Measured properties

composition	density (measured) [g/cm³]
Se (red)	4.26
S (gamma monoclinic)	2.04
Ca6Al2(SO4)3(OH)12(H2O)26 (P31c, ettringite, from X-ray cell)	1.754
TiSi2 (Fddd, C54)	4.04
ZrC (Fm-3m, NaCl type (B1))	6.73
ZnAl2O4 (gahnite)	4.58
MoB (δ, tetragonal)	8.3
Re2P (Pnma, powder, C23 type, X-ray density)	16.4
AgBr (bromargyrite, X-ray density)	6.4772
Al2O3 (rhombohedral)	3.99
B (tetragonal (50 atoms per cell))	2.31
Si (bulk silicon)	2.33
Ce2(SO4)3 (orthorhombic)	3.91
NaH (cubic)	1.39
Ti (99.9% Ti)	4.507
Ba2SnO4 (I4/mmm, powder, experimental, nanocrystalline powder)	6.4